Experiments find that Cu2GeSe3 (tetragonal, 573 K) has a unit cell of a = 5.619 Å, c = 10.99 Å.